Reported measurements

Experiments find that ZnS (self-diffusion, Zn pressure 1 atm, reassessed data, for Zn, 1200 to 1346 K) has an activation energy of diffusion of 3.9 eV.